Task: give the experimental result for HCl (solid, 83 K).
Answer: spontaneous polarisation 1.2 μC/cm²

Task: give the experimental result for (NH4)2SO4 (maximum, below 223 K, along c).
Answer: spontaneous polarisation 0.45 μC/cm²

Task: give the experimental result for RbHSO4 (along c, 103 K).
Answer: spontaneous polarisation 0.65 μC/cm²

Task: give the experimental result for BaTiO3 (perovskite, maximum spontaneous polarisation, 298 K).
Answer: spontaneous polarisation 26 μC/cm²